When UGaCo (polycrystal, per formula unit, modified Curie-Weiss fit, for U) is measured, the effective paramagnetic moment is 1.9 μB.
Researchers measured Cr(ClO4)2(H2O)6 (for Cr, 295 K) and found that its effective paramagnetic moment is 5 μB.
When K5Zr(CN)5 (for Zr, 298 K) is measured, the effective paramagnetic moment is 2.7 μB.
Researchers measured TbNiSi (Pnma, TiNiSi type, for Tb) and found that its effective paramagnetic moment is 9.8 μB.
Researchers measured TlMnCl3 (for Mn) and found that its effective paramagnetic moment is 6.2 μB.
When Tb3Co11B4 (P6/mmm, for Co) is measured, the effective paramagnetic moment is 2.6 μB.
When Mn3Mo3C (η-carbide type, for Mn) is measured, the effective paramagnetic moment is 0.98 μB.
Researchers measured ErAs (for Er) and found that its effective paramagnetic moment is 9.6 μB.
Researchers measured NH4V(SO4)2(H2O)12 (for V, 300 K) and found that its effective paramagnetic moment is 2.8 μB.
When KMoF6 (from Curie-Weiss fit, for Mo) is measured, the effective paramagnetic moment is 1.5 μB.
Researchers measured Pb0.989Gd0.011Te (Gd content set from room-temperature susceptibility assuming spin 7/2, for Gd) and found that its effective paramagnetic moment is 8.1 μB.
Researchers measured NpBe13 (Fm-3c, polycrystal, NaZn13 type, Curie-Weiss fit below 70 K, for Np) and found that its effective paramagnetic moment is 2.4 μB.